Reported measurements

Experiments find that Au (fcc, for Au) has an activation energy of diffusion of 1.82 eV.

Experiments find that FeCo (Fm-3m, fcc, disordered equiatomic alloy, for Co, 1285 to 1437 K) has an activation energy of diffusion of 3.01 eV.

Experiments find that Ca3Co4O9 (ceramic, chemical diffusion, oxygen non-stoichiometric (O9+delta), for O) has an activation energy of diffusion of 1.2 eV.

Experiment gives Fe (α, for Fe, 973 to 1063 K) an activation energy of diffusion of 2.63 eV.

Experiments find that Th (solid solution, for C, 1273 to 1473 K) has an activation energy of diffusion of 1.6478 eV.

Experiment gives Ge (for B, 873 to 1173 K) an activation energy of diffusion of 4.59 eV.

Experiments find that GaAs (atomic Si, for Si) has an activation energy of diffusion of 2.45 eV.

Experiment gives Si (concentration dependence neglected, for As, 1373 to 1623 K) an activation energy of diffusion of 4.23 eV.

Experiments find that Si (self-diffusion, approximate, for Si) has an activation energy of diffusion of 4.8 eV.

Experiments find that Fe (bcc, for C) has an activation energy of diffusion of 0.86729 eV.

Experiments find that GaAs (for Be, 973 to 1173 K) has an activation energy of diffusion of 2.43 eV.

Experiment gives CdTe (Cd-saturated, undoped, for Cd, 783 to 1193 K) an activation energy of diffusion of 2.67 eV.

Experiment gives PdH0.69 (α', corrected for concentration dependence of chemical potential, for H, 273 to 333 K) an activation energy of diffusion of 0.265 eV.

Experiments find that Ni0.67Cr0.33 (fcc, for Ni, 1223 to 1573 K) has an activation energy of diffusion of 2.45 eV.

Experiment gives Si (for B) an activation energy of diffusion of 3.85 eV.

Experiments find that Si (for P) has an activation energy of diffusion of 3.33 eV.

Experiments find that ZnS (for Zn, 1213 to 1303 K) has an activation energy of diffusion of 3.26 eV.

Experiment gives Ge (for In, 827 to 1192 K) an activation energy of diffusion of 3.67 eV.

Experiment gives Ta (for D) an activation energy of diffusion of 0.16 eV.

Experiment gives Cu (bulk diffusion, for Co, 973 to 1073 K) an activation energy of diffusion of 2.19 eV.

Experiment gives YH1.92 (high-temperature region above 370 K, from jump frequency, for H) an activation energy of diffusion of 0.438 eV.

Experiment gives Ta (for Fe, 2053 to 2330 K) an activation energy of diffusion of 3.42 eV.

Experiments find that Ca0.64Na0.36Al1.64Si2.36O8 (plagioclase, in air, for Sr) has an activation energy of diffusion of 3.0575 eV.

Experiment gives Cu3Au (ordered alloy, below ordering temperature, for Au) an activation energy of diffusion of 2.0121 eV.